Experiments find that HoTiO3 (along b, 4.2 K) has a saturation moment per atom of 1.46 μB. Experiments find that NiCr2O4 (spinel, at 7.4 kG, 4.2 K) has a saturation moment per atom of 0.043 μB. Experiments find that Fe0.657Mn0.094Al0.249 (Fm-3m, DO3, ordered alloy) has a saturation moment per atom of 0.56 μB. Experiment gives EuFeO3 (orthoferrite, weak ferromagnetic moment of canted antiferromagnet) a saturation moment per atom of 0.008 μB. Experiments find that BaNi1.34Fe16.66O25.67F1.33 (P63/mmc, W, 0 K) has a saturation moment per atom of 0.6765 μB. Experiments find that LaCoO3 (film, epitaxial film under tensile strain) has a saturation moment per atom of 0.14 μB. Experiments find that SmCo4BH has a saturation moment per atom of 0.391 μB. Experiments find that Fe3O4 (Fd-3m, spinel) has a saturation moment per atom of 0.576 μB.